Consider Y₂O₂S, which has a band gap of around 4.7 eV. The valence and conduction bands of Cu₂PbSiS₄ are separated by 1.69 eV. GeS has a band gap of approximately 1.65 eV. SrCdSnS₄ possesses a band gap of 2.05 eV.